Values from experiment

S (monoclinic β, 298 K) was studied experimentally, and its formation enthalpy equals 0.3 kJ/mol.
As measured, Al(NH4)(SO4)2(H2O)12 (cubic, 298.15 K) is found to have a formation enthalpy of -5940 kJ/mol.
As measured, Li2O (298 K) is found to have a formation enthalpy of -597 kJ/mol.
As measured, Li2BeF4 (hexagonal, 298 K) is found to have a formation enthalpy of -2270 kJ/mol.
KAs2 (298 K) was studied experimentally, and its formation enthalpy equals -127 kJ/mol.
As measured, BaCl2 (298 K) is found to have a formation enthalpy of -861 kJ/mol.
SrCO3 (Pnma, strontianite, 298 K) was studied experimentally, and its formation enthalpy equals -1220 kJ/mol.
As measured, SiO2 (crystalline, 298.15 K) is found to have a formation enthalpy of -908 kJ/mol.
As measured, GdCl3 (298 K) is found to have a formation enthalpy of -1010 kJ/mol.
As measured, Ca4(AlSiO4)6CO3 (meionite, 298.15 K) is found to have a formation enthalpy of -13900 kJ/mol.
As measured, HgF is found to have a formation enthalpy of -242 kJ/mol.
BrF2SbF6 was studied experimentally, and its formation enthalpy equals -1770 kJ/mol.